composition & method & heat capacity [J/(mol K)] \\
\hline
Ca3(PO4)2 (beta, 298.15 K) & experiment & 228 \\
Ca (273 to 373 K) & experiment & 26 \\
Hf (P63/mmc, α, hcp, 298 to 373 K) & experiment & 26 \\
SiO2 (low tridymite, 298 K) & experiment & 45 \\
ZrSi2 (298 K) & experiment & 64 \\
Ni (300 K) & experiment & 26 \\
InP & experiment & 47 \\
Fe(OH)3 (298 K) & experiment & 102 \\